Measured properties

[measured] ZrSiO4 (I41/amd, zircon, natural mineral, along a, 422 K): thermal conductivity = 4.24 W/(m K)
[measured] ZrSiO4 (ceramic, dense, fine-grained, typical value, 773 K): thermal conductivity = 4.8 W/(m K)
[measured] ThO2 (2000 K): thermal conductivity = 2.4 W/(m K)
[measured] C (film, diamond, microcrystalline, 2 um grains, 3.4 um thick, 298 K): thermal conductivity = 551 W/(m K)
[measured] ZnO (P63mc, wurtzite, along c): thermal conductivity = 69 W/(m K)
[measured] Pt (nominal value of certified reference material, 293 K): thermal conductivity = 73 W/(m K)
[measured] Nb (at STP): thermal conductivity = 52 W/(m K)
[measured] Na8Si46 (Si-46 clathrate, almost constant with temperature): thermal conductivity = 5 W/(m K)
[measured] Be (573 K): thermal conductivity = 117.7 W/(m K)
[measured] AlN (ceramic, hot isostatically pressed): thermal conductivity = 150 W/(m K)
[measured] Mg3Si2O5(OH)4 (serpentine, 298 K): thermal conductivity = 2.95 W/(m K)
[measured] ZnSe (polycrystal, hot-pressed Irtran window material, 327 K): thermal conductivity = 13 W/(m K)
[measured] H2O (P63/mmc, ice Ih, 273.15 K): thermal conductivity = 2.16 W/(m K)
[measured] MgSiO3 (orthorhombic enstatite, along a, 300 K): thermal conductivity = 3.27 W/(m K)
[measured] BeO (ceramic, α, ~99% pure, 673 K): thermal conductivity = 58.6 W/(m K)
[measured] LaCrO3 (500 K): thermal conductivity = 3.04 W/(m K)